[measured] Er (metal, for Er): effective paramagnetic moment = 9.9 μB
[measured] ErAu2In (Fm-3m, L2_1 (Heusler), for Er): effective paramagnetic moment = 9.63 μB
[measured] Gd0.40Er0.60NiAl (average per rare-earth atom): effective paramagnetic moment = 8.86 μB
[measured] ReCl4 (amorphous, per Re atom, independent of temperature, for Re): effective paramagnetic moment = 1 μB
[measured] EuRu4P12 (Im-3, filled skutterudite, Curie-Weiss fit above 50 K, for Eu, along [110]): effective paramagnetic moment = 7.81 μB
[measured] CrF4 (Curie-Weiss law obeyed, for Cr): effective paramagnetic moment = 3.02 μB
[measured] Eu8Ga16Ge30 (I-43m, type-VIII clathrate, for Eu): effective paramagnetic moment = 7.9 μB
[measured] Na3UF7 (for U): effective paramagnetic moment = 3.4 μB
[measured] UGeS (P4/nmm, powder, PbFCl type, susceptibility deviates from Curie-Weiss law, for U): effective paramagnetic moment = 2.6 μB
[measured] Cs2RbDyF7 (for Dy): effective paramagnetic moment = 9.87 μB
[measured] TbPd2Si (Pnma, Fe3C type, for Tb): effective paramagnetic moment = 9.9 μB
[measured] Cs2KCoF6 (Fm-3m, K2NaAlF6 type, for Co): effective paramagnetic moment = 5.41 μB
[measured] Dy (apparent moment at ordinary temperatures, for Dy): effective paramagnetic moment = 10.67 μB
[measured] CuSO4(H2O)5 (for Cu, along perpendicular to tetragonal axis of Cu octahedron): effective paramagnetic moment = 1.8 μB
[measured] NdIrSi (P213, LaIrSi (ZrOS) type, for Nd): effective paramagnetic moment = 3.62 μB
[measured] UN (Fm-3m, NaCl type, approximate, for U): effective paramagnetic moment = 3.1 μB
[measured] Eu2O3 (body-centred cubic, for Eu): effective paramagnetic moment = 3.51 μB
[measured] YbPd3 (Pm-3m, AuCu3 type, for Yb): effective paramagnetic moment = 4.3 μB
[measured] NH4Fe(SO4)2(H2O)12 (from susceptibility at 120 K, diamagnetic correction applied, for Fe, 120 K): effective paramagnetic moment = 5.91 μB
[measured] Er (hcp, for Er): effective paramagnetic moment = 9.8 μB
[measured] Nd3Co11B4 (P6/mmm, for Co): effective paramagnetic moment = 2.2 μB
[measured] Cu0.948Mn0.052 (annealed, fit between T0 and 2T0, enhanced by superparamagnetic clustering, for Mn): effective paramagnetic moment = 10 μB
[measured] ErPtSn (P-62m, Fe2P type, for Er): effective paramagnetic moment = 10 μB
[measured] MnGe (P213, B20, for Mn): effective paramagnetic moment = 3 μB